Laboratory data

CaSO4 (polycrystal, anhydrite, average over crystal orientations, 298 K) by measurement -> thermal conductivity 4.8 W/(m K)